Reported measurements

Researchers measured LiNbO3 and found that its ferroelectric Curie temperature is 1140 °C. Researchers measured PbZr0.52Ti0.48O3 (perovskite, cubic to tetragonal transition) and found that its ferroelectric Curie temperature is 387 °C. When PbTiO3 (perovskite) is measured, the ferroelectric Curie temperature is 493 °C. When Bi0.34Pb0.528Ba0.0388Sr0.0932Sc0.34Ti0.66O3 (ceramic) is measured, the ferroelectric Curie temperature is 296 °C.